{"formula": "Nb3Ni1.5Al1.5C (Fd-3m, eta (filled Ti2Ni type))", "source": "measured", "unit cell": "a = 11.54 Å"}
{"formula": "K2(UO2)2(VO4)2(H2O)3 (carnotite)", "source": "measured", "unit cell": "a = 10.47 Å, b = 8.41 Å, c = 6.91 Å"}
{"formula": "Cu5Pb2(UO2)2(SeO3)6(OH)6(H2O)2 (demesmaekerite)", "source": "measured", "unit cell": "a = 11.96 Å, b = 10.04 Å, c = 5.64 Å"}
{"formula": "(NPBr2)3", "source": "measured", "unit cell": "c = 6.64 Å"}
{"formula": "ErOs1.1Sn3.6 (cubic, approximate composition)", "source": "measured", "unit cell": "a = 13.76 Å"}
{"formula": "(Pb2FeS3)0.58NbS2 (NbS2 (H) subcell of misfit layer compound)", "source": "measured", "unit cell": "a = 3.33 Å, b = 5.79 Å, c = 14.08 Å"}
{"formula": "Bi3PrTi3O12 (powder)", "source": "measured", "unit cell": "a = 5.41 Å, b = 5.41 Å, c = 32.82 Å"}
{"formula": "Ga7Pd3 (Im-3m, Ir3Sn7 type)", "source": "measured", "unit cell": "a = 8.76 Å"}
{"formula": "BaO2(H2O)8 (P4/mcc, tetragonal)", "source": "measured", "unit cell": "a = 6.51 Å, c = 11.42 Å"}
{"formula": "Mg2Pb (Fm-3m, antifluorite)", "source": "measured", "unit cell": "a = 6.8 Å"}
{"formula": "Sr1.5PMo12O40(H2O)29 (Fd-3m, cubic, structure type B)", "source": "measured", "unit cell": "a = 23.1 Å"}
{"formula": "Mg3Si4O10(OH)2 (talc, monoclinic)", "source": "measured", "unit cell": "a = 5.27 Å, b = 9.12 Å, c = 18.85 Å"}